Task: give the experimental result for CdTe (ceramic, cold-compacted from nanopowder, about 97% dense).
Answer: microindentation hardness 1.5 GPa

Task: give the experimental result for TiN (nanocrystalline, 40 nm grains).
Answer: microindentation hardness 21 GPa

Q: What microindentation hardness has been measured for Hf3O (as cast)?
A: 9.31 GPa.

Task: give the experimental result for FeSi2 (β, 0.5 N load).
Answer: microindentation hardness 12.6 GPa

Q: What microindentation hardness has been measured for TiC (film, carbon-deficient diffusion coating on WC-Co hard alloy)?
A: 34 GPa.

Task: give the experimental result for Si ((111) face, 10 s dwell time, along [11-2], 723 K).
Answer: microindentation hardness 5.4 GPa

Q: What microindentation hardness has been measured for W2B5?
A: 26.46 GPa.

Q: What microindentation hardness has been measured for BaB6 (1 N load, 298 K)?
A: 29.4 GPa.

Q: What microindentation hardness has been measured for Al2O3 (ceramic, 99.5% alumina, 1000 g load)?
A: 18 GPa.

Q: What microindentation hardness has been measured for PrB6 (load presumably 490 mN)?
A: 26.28 GPa.

Q: What microindentation hardness has been measured for BN (cubic)?
A: 50 GPa.

Q: What microindentation hardness has been measured for Al2O3 (ceramic, approximate, pure, 1 kg load)?
A: 15 GPa.

Q: What microindentation hardness has been measured for C (diamond)?
A: 80 GPa.

Task: give the experimental result for ZrB2 (film, 100 g load, boride layer grown on metal at 1300 C for 5 h).
Answer: microindentation hardness 21 GPa

Task: give the experimental result for GaAs (300 K).
Answer: microindentation hardness 6.4 GPa

Task: give the experimental result for MnB (298 K).
Answer: microindentation hardness 20.1 GPa